Reported measurements

By experiment, one obtains for Y3Fe5O12 (zero field, 0.63 mm2 cross-section, along [130], 1.5 K) a thermal conductivity of 0.006 W/(cm K). By experiment, one obtains for Mg (900 K) a thermal conductivity of 1.45 W/(cm K). Measurements on SiC (P63mc, 1e+17 carriers per cm³, 6H, doped at about 1e17 cm-3, 300 K) yield a thermal conductivity of 4.9 W/(cm K). By experiment, one obtains for SiC (substrate) a thermal conductivity of 3.8 W/(cm K). Measurements on UN (ceramic, 95 to 98% dense, hot pressed, 640.2 K) yield a thermal conductivity of 0.181 W/(cm K). Measurements on Pt (low-temperature maximum of pure metal, 8 K) yield a thermal conductivity of 12.9 W/(cm K). Measurements on Rb (bcc, 298 K) yield a thermal conductivity of 0.582 W/(cm K). By experiment, one obtains for Cu (maximum value over temperature) a thermal conductivity of 100 W/(cm K). By experiment, one obtains for (UO2)0.926(CaO)0.074 (ceramic, 97.9% dense, in vacuum, O/U 1.98, 1054.2 K) a thermal conductivity of 0.0326 W/(cm K). Measurements on C (P63/mmc, graphite, highest reported value, along c, 300 K) yield a thermal conductivity of 0.06 W/(cm K). By experiment, one obtains for AlN (P63mc, wurtzite) a thermal conductivity of 3.3 W/(cm K). Measurements on V (2000 K) yield a thermal conductivity of 0.51 W/(cm K). Measurements on In (polycrystal, 373.2 K) yield a thermal conductivity of 0.762 W/(cm K). By experiment, one obtains for SiC (approximate) a thermal conductivity of 5 W/(cm K). By experiment, one obtains for SiO2 (amorphous, fused quartz, approximate) a thermal conductivity of 0.01 W/(cm K). By experiment, one obtains for SiC (F-43m, cubic (β), along perpendicular to (111), 473 K) a thermal conductivity of 0.255 W/(cm K).